Measured properties

Experiment gives Na2SO4 (visible light, dry salt) a refractive index of 1.48. Experiment gives Ca(UO2)2(AsO4)2(H2O)8 (at 589 nm, uranospinite, natural, biaxial 2V 62 deg, water content variable, least principal value) a refractive index of 1.55. Experiments find that NaF has a refractive index of 1.34. Experiment gives NaPrSiO4 (at 589 nm, hexagonal, nepheline type, in the basal plane) a refractive index of 1.889. Experiment gives SiO2 (amorphous, fused silica) a refractive index of 1.46. Experiment gives CsI (at 589 nm) a refractive index of 1.7886. Experiments find that SnO2 (film, at 375 nm) has a refractive index of 1.95. Experiment gives HgTe (F-43m, zincblende) a refractive index of 3.7. Experiment gives Te (at 14000 nm, in the basal plane, 293 K) a refractive index of 4.78. Experiments find that Te (at 4300 nm, in the basal plane) has a refractive index of 4.93. Experiments find that Na2.88Ca1.12Al3.84Si8.16O24.28Cl0.72 (at 600 nm, scapolite, natural mineral, in the basal plane) has a refractive index of 1.5554. Experiments find that KMg3AlSi3O10(OH)2 (at 589 nm, phlogopite, synthetic, least principal value) has a refractive index of 1.548. Experiment gives VO(OH)2 (at 589 nm, duttonite, mineral optical data) a refractive index of 1.9. Experiment gives KPb2Br5 (P21/c, at 630 nm, monoclinic, middle principal value) a refractive index of 2.191. Experiment gives ZnO (P63mc, at 589 nm, zincite, in the basal plane) a refractive index of 2.013. Experiment gives BaF2 (at emission maximum, 300 or 220 nm) a refractive index of 1.5. Experiments find that H2O (at 589 nm, ice I (hexagonal), along c) has a refractive index of 1.3105. Experiments find that Ag (at 632.8 nm, 298 K) has a refractive index of 0.056235. Experiments find that Cu (at 600 nm, bulk sample, 298 K) has a refractive index of 0.14. Experiments find that Rb2Ni(SO4)2(H2O)6 (at 431 nm, greatest principal value) has a refractive index of 1.5165. Experiments find that CeO2 has a refractive index of 2.33. Experiment gives Y3Al5O12 (at 1319 nm, YAG) a refractive index of 1.8135. Experiments find that Cr2O3 (powder, at 671 nm, fine crystalline aggregate) has a refractive index of 2.5. Experiment gives As2Se3 (amorphous, film, at 3800 nm) a refractive index of 2.82. Experiments find that NH4ClO4 (at 589 nm, orthorhombic, greatest principal value) has a refractive index of 1.4881. Experiment gives KGd(SO4)2(H2O) (P21/c, at 488 nm, middle principal value, 298 K) a refractive index of 1.58. Experiment gives Mn4Al2(CO3)(OH)12(H2O)3 (P6322, at 589 nm, charmarite-2H, along c) a refractive index of 1.547. Experiment gives KTiMn2Fe2(PO4)4(OH)3(H2O)15 (at 589 nm, matveevite, middle principal value) a refractive index of 1.58. Experiments find that Th(NO3)4(H2O)5 (at 589 nm, middle principal value) has a refractive index of 1.528. Experiment gives ZnSe a refractive index of 2.5. Experiment gives MgSiO3 (at 589 nm, clinoenstatite, synthetic, greatest principal value) a refractive index of 1.658. Experiment gives NH4Nd(SeO4)2 (at 589 nm, least principal value) a refractive index of 1.68.